Experimental results

Experiment gives Bi0.5Pb0.5Dy0.075Fe0.425Ti0.5O3 (ceramic, tetragonal perovskite, at 10 kHz, 298 K) a static permittivity of 195.7.
Experiment gives PbTiO3 (film, single-crystal sputtered film on c-sapphire, 298 K) a static permittivity of 60.
Experiment gives Ga2O3 (C2/m, β, along c*, 298 K) a static permittivity of 10.9.
Experiments find that ZnO (P63mc, wurtzite) has a static permittivity of 9.
Experiments find that CaPr0.5Nb0.5O3 (ceramic, microwave frequency) has a static permittivity of 24.
Experiment gives BeO (ceramic, at 10 GHz, sintered, 99.5% purity, 298 K) a static permittivity of 6.7.
Experiments find that Mn2SiO4 (ceramic, microwave frequency, sintered in N2) has a static permittivity of 8.5.
Experiments find that BaMgF4 (constant strain, along b) has a static permittivity of 8.
Experiments find that Mg1.95Ni0.05SiO4 (Pnma, ceramic, olivine, microwave frequency, 94.8% dense) has a static permittivity of 6.61.
Experiments find that Ta2O5 (film, on Ru electrode, before high-temperature annealing) has a static permittivity of 26.
Experiments find that Sr5Ta4O15 (ceramic, at 5.99 GHz) has a static permittivity of 41.
Experiments find that CdS (hexagonal, along c, 300 K) has a static permittivity of 9.25.
Experiments find that Pb(Ti0.46Zr0.54)O3 (ceramic, perovskite, rhombohedral, clamped (constant strain), poled, along perpendicular to poling) has a static permittivity of 504.
Experiments find that KTiOAsO4 (orthorhombic, eps11, constant stress, along X) has a static permittivity of 12.
Experiment gives Li0.5Sm0.5TiO3 (ceramic, perovskite, at microwave frequency) a static permittivity of 52.6.
Experiment gives AlN (P63mc, wurtzite, directional average, 300 K) a static permittivity of 9.14.